Os₃Th₇ is a metal, with no energy gap. ThOs₃B₂ is a metallic conductor, and has no energy gap. PtTh is a metal (E_g = 0 eV). What is the energy gap of Ir₂Th? It has none, as it is a metal.